Values from experiment

Fe2.44Ti0.56O4 (titanomagnetite, spinel, along [100], 298 K) by measurement -> saturation magnetostriction 170 10⁻⁶
Fe80B15Si5 (amorphous) by measurement -> saturation magnetostriction 30 10⁻⁶
Ni (polycrystal) by measurement -> saturation magnetostriction -26 10⁻⁶
Fe (α, along [100]) by measurement -> saturation magnetostriction 21 10⁻⁶
Y3Fe5O12 (along [111]) by measurement -> saturation magnetostriction -2.7 10⁻⁶
Co (P63/mmc, hcp, approximate) by measurement -> saturation magnetostriction -60 10⁻⁶
Y3Fe5O12 (garnet, along [111], 298 K) by measurement -> saturation magnetostriction -1.6 10⁻⁶
Ni (fcc, saturation, along [111], 298 K) by measurement -> saturation magnetostriction -29 10⁻⁶
Fe72.3Ga27.4Tb0.3 (polycrystal, D0_3, as-cast, measured parallel to field, 298 K) by measurement -> saturation magnetostriction 242 10⁻⁶
CrO2 (P42/mnm, powder, tetragonal) by measurement -> saturation magnetostriction 1 10⁻⁶
Fe3O4 (Fd-3m, spinel, along [100], 124 K) by measurement -> saturation magnetostriction -23 10⁻⁶